Measured properties

formula, source, unit cell
(NH4)2S2O6, lab-measured, "a = 10.13 Å, c = 6.43 Å"
Ga4.62Ge1.38O9.69 (mullite type), lab-measured, "a = 7.867 Å, b = 8.03 Å, c = 3.015 Å"
"MnU3O10 (powder, hexagonal, probably subcell)", lab-measured, "a = 3.79 Å, c = 4.14 Å"
"Ca2.98Si0.98Al0.04O5 (R3m, R, hexagonal axes, 1473 K)", lab-measured, "a = 7.135 Å, c = 25.586 Å"
Cr2N (hexagonal), lab-measured, "a = 4.806 Å, c = 4.479 Å"
"V (Im-3m, bcc)", lab-measured, a = 3.038 Å
"EuB6 (Pm-3m, CaB6 type)", lab-measured, a = 4.18 Å
Sr2BiPbFeO6 (Fmmm subcell), lab-measured, "a = 5.425 Å, b = 5.49 Å, c = 23.22 Å"
"GaFeO3 (orthorhombic, Ga(2-x)Fe(x)O3 with x near 1)", lab-measured, "a = 8.75 Å, b = 9.4 Å, c = 5.07 Å"
"ZnCr2Se4 (Fd-3m, spinel)", lab-measured, a = 10.44 Å
ZrC (face-centred cubic), lab-measured, a = 4.7 Å
CaGeO3 (wollastonite type), lab-measured, "a = 8.15 Å, b = 7.58 Å, c = 7.31 Å"
Fe2CuO4 (tetragonal), lab-measured, "a = 8.297 Å, c = 8.697 Å"
"In (bct, 293 K)", lab-measured, "a = 3.251 Å, c = 4.947 Å"
"NdFe11Ti (I4/mmm, ThMn12 type)", lab-measured, "a = 8.56 Å, c = 4.78 Å"
"MoN (Fm-3m, film, B1 (rock-salt), polycrystalline sputtered film, stoichiometric)", lab-measured, a = 4.21 Å
(H3O)ClO4 (BaSO4 type), lab-measured, a = 9 Å
Na3P3O9 (orthorhombic), lab-measured, "a = 7.928 Å, b = 13.214 Å, c = 7.708 Å"
"Ba2InSbTe5 (orthorhombic, 153 K)", lab-measured, "a = 13.782 Å, b = 4.573 Å, c = 20.184 Å"
"GaS (P63/mmc, GaS type)", lab-measured, a = 3.586 Å
"Ni(OH)2 (powder, β)", lab-measured, a = 3.116 Å
"K2Pt4S6 (R-3m, rhombohedral R-3m, hexagonal axes)", lab-measured, "a = 7.01 Å, c = 19.14 Å"
"TlClO4 (F-43m, cubic, high-temperature phase, above 266 C)", lab-measured, a = 7.72 Å
SiO2 (low tridymite), lab-measured, "a = 18.494 Å, b = 4.991 Å, c = 23.758 Å"
GeAs2 (oP24), lab-measured, "a = 14.76 Å, b = 10.16 Å, c = 3.728 Å"
"HgBa2CaCu2O6 (P4/mmm, tetragonal, Tc 123 K)", lab-measured, "a = 3.859 Å, c = 12.657 Å"
"TiS0.8Te1.2 (P-3m1, CdI2 type)", lab-measured, "a = 3.623 Å, c = 6.285 Å"
"Fe2N (P312, ε)", lab-measured, "a = 4.793 Å, c = 4.417 Å"
VAu2 (oC12), lab-measured, "a = 4.684 Å, b = 8.482 Å, c = 4.81 Å"
"SbAs (R-3m, stibarsen, arsenic type)", lab-measured, "a = 4.02 Å, c = 10.81 Å"
Al2SiO5 (andalusite), lab-measured, "a = 7.76 Å, b = 7.9 Å, c = 5.56 Å"
KCa4Nb3Ti2O16, lab-measured, "a = 3.833 Å, b = 3.856 Å, c = 45 Å"